Experimental results

Experiments find that CsCl (Pm-3m, CsCl structure, 200 K) has a linear thermal expansion coefficient of 43 10⁻⁶/K.
Experiments find that SnO2 (cassiterite, along a, 298 K) has a linear thermal expansion coefficient of 3.1 10⁻⁶/K.